formula, source, shear modulus [GPa]
Co, experimental, 78
"SiC (ceramic, armour-grade tile, density 3.152 g/cm3)", experimental, 179
"Pb (polycrystal, average value)", experimental, 5.4
Mo (298 K), experimental, 122
"Mg2SiO4 (Pnma, forsterite, 298 K)", experimental, 80
"SiO2 (amorphous, quartz fiber, approximate value)", experimental, 28
"SiO2 (amorphous, fused quartz, 293 K)", experimental, 31
Cr (298 K), experimental, 110
"Sm (α, 298 K)", experimental, 19.5
GaP, experimental, 56.5
"MgAl2O4 (Fd-3m, spinel, natural crystal, isotropic Hashin-Shtrikman average of single-crystal constants, 298 K)", experimental, 108.3
"Si3N4 (β, resolved on {10-10}<0001> slip system, relaxed and unrelaxed equal)", experimental, 108
Be (polycrystal), experimental, 145.6
AlN, experimental, 131
"Co (polycrystal, 99.6% purity, 1073 K)", experimental, 46.2
TiC0.96, experimental, 205